Measured properties

[measured] K2Ca(SO4)2(H2O) (syngenite, printed as specific gravity): density = 2.6 g/cm³
[measured] Ca3Fe2(SiO4)3 (Ia-3d, andradite garnet): density = 3.75 g/cm³
[measured] Nb (initial density of shock-compression samples): density = 8.59 g/cm³
[measured] CuFeS2 (I-42d, chalcopyrite, at STP): density = 4.088 g/cm³
[measured] TlAg2Au3Sb10S10 (criddleite, calculated from X-ray cell): density = 6.57 g/cm³
[measured] Pb4(CO3)Cl6(H2O) (barstowite, measured specific gravity): density = 5.71 g/cm³
[measured] H2O (ice Ic): density = 0.931 g/cm³
[measured] PbO (Pbcm, massicot): density = 9.6 g/cm³